Laboratory data

In the laboratory, Ni6Se5 (orthorhombic, quenched from 420 C) shows a unit cell of a = 6.863 Å, b = 17.09 Å, c = 11.821 Å. In the laboratory, KFe(SO4)2(H2O) (krausite) shows a unit cell of a = 7.908 Å, b = 5.152 Å, c = 8.988 Å. In the laboratory, Ba9Rh8O24 (R-3c) shows a unit cell of a = 10.09 Å, c = 41.462 Å. In the laboratory, MnP4 (triclinic 2-layer (2L), 298 K) shows a unit cell of b = 5.106 Å. In the laboratory, Ca3Zn (Re3B type) shows a unit cell of a = 4.15 Å, b = 13.258 Å, c = 10.186 Å. According to lab measurements, IrSb (NiAs type) has a unit cell of a = 3.98 Å. According to lab measurements, Ba2CePuO6 (ordered perovskite) has a unit cell of a = 8.72 Å. In the laboratory, Pt72Si14Sn14 (P4/mmm, powder, AsPd5Tl type) shows a unit cell of a = 3.95 Å, c = 6.959 Å. According to lab measurements, YBa2Cu3O6.67 has a unit cell of a = 3.831 Å, b = 3.889 Å, c = 11.736 Å. In the laboratory, PuTe (Fm-3m, NaCl type) shows a unit cell of a = 6.15 Å. According to lab measurements, Cr(NH3)2(H2O)2(HP2O7)(H2O)2 has a unit cell of a = 13.118 Å, b = 12.101 Å, c = 7.436 Å. In the laboratory, Zn3(PO4)2(H2O)4 (parahopeite) shows a unit cell of a = 5.77 Å, b = 7.55 Å, c = 5.28 Å. According to lab measurements, K2SrFe(NO2)6 (J2_1 or related type, cubic) has a unit cell of a = 10.32 Å. In the laboratory, MnBr2 (P-3m1, CdI2 type) shows a unit cell of a = 3.868 Å. In the laboratory, Ni (298 K) shows a unit cell of a = 3.524 Å. According to lab measurements, Ba2Eu3F(SiO4)3 (P63/m, apatite) has a unit cell of a = 9.739 Å, c = 7.053 Å.